Q: What thermal conductivity has been measured for SiC (1273 K)?
A: 19.9 W/(m K).

Task: give the experimental result for H2O (ice, solid (ice)).
Answer: thermal conductivity 2.24 W/(m K)

Task: give the experimental result for Zn (solid at its melting point).
Answer: thermal conductivity 90 W/(m K)

Task: give the experimental result for Sb (solid at melting point, 904 K).
Answer: thermal conductivity 17 W/(m K)

Q: What thermal conductivity has been measured for SiC (ceramic, pressureless sintered, 2% porosity)?
A: 84 W/(m K).

Q: What thermal conductivity has been measured for Zn (hot-rolled, 298 K)?
A: 107 W/(m K).

Task: give the experimental result for Al (from heat flux at 100 K/cm gradient).
Answer: thermal conductivity 237 W/(m K)

Task: give the experimental result for Cu (873 K).
Answer: thermal conductivity 353.1 W/(m K)

Task: give the experimental result for Cd (293 K).
Answer: thermal conductivity 95 W/(m K)

Task: give the experimental result for Pt (fcc).
Answer: thermal conductivity 69.1 W/(m K)

Task: give the experimental result for Bi0.5Sb1.5Te3 (film, across film plane, 690 nm thick, PLD, 298 K).
Answer: thermal conductivity 0.97 W/(m K)

Q: What thermal conductivity has been measured for Os (total, at twice the Debye temperature)?
A: 90 W/(m K).

Q: What thermal conductivity has been measured for WC (373 K)?
A: 86 W/(m K).

Q: What thermal conductivity has been measured for Au0.504Ag0.496 (approximate, composition from weight percent, 273 K)?
A: 61 W/(m K).

Q: What thermal conductivity has been measured for WSe2 (film, cross-plane, layered thin film, far below the calculated minimum, along c)?
A: 0.05 W/(m K).

Q: What thermal conductivity has been measured for Cu0.890Al0.110 (293 K)?
A: 82.573 W/(m K).

Q: What thermal conductivity has been measured for Hg (solid, in the basal plane, 150 K)?
A: 27 W/(m K).

Q: What thermal conductivity has been measured for Al2O3 (ceramic, approximate, bulk density 3.89 g/cm3, 293 K)?
A: 33.4 W/(m K).

Q: What thermal conductivity has been measured for Al2O3 (R-3c, ceramic, α (corundum), 99.9% pure, 1073 K)?
A: 6.28 W/(m K).

Task: give the experimental result for Al6Si2O13 (mullite, 0% porosity, 1673 K).
Answer: thermal conductivity 3.8 W/(m K)

Task: give the experimental result for Al (Fm-3m, fcc, 99.99% min purity, 298 K).
Answer: thermal conductivity 234.3 W/(m K)

Q: What thermal conductivity has been measured for Pt (Fm-3m, fcc, 298 K)?
A: 66.9 W/(m K).

Task: give the experimental result for Zr0.5Hf0.5CoSb0.8Sn0.2 (half-Heusler, p-type, 1000 K).
Answer: thermal conductivity 3.6 W/(m K)

Q: What thermal conductivity has been measured for Hg (solid, 4.75 K)?
A: 113 W/(m K).